Laboratory data

composition, source, density [g/cm³]
"ZrSiO4 (zircon, approximate theoretical density)", measured, 4.5
"ZnCO3 (R-3c, smithsonite, calcite type, specific gravity)", measured, 4.43
Cs2PtCl6 (cubic), measured, 4.197
"Al2Si2O5(OH)4 (P1, kaolinite)", measured, 2.599
MgSO3(H2O)6, measured, 1.72
BaF2 (fluorite), measured, 4.83
"Ti2AlC (P63/mmc, theoretical density from lattice parameters)", measured, 4.11
"Na (Im-3m, bcc)", measured, 0.973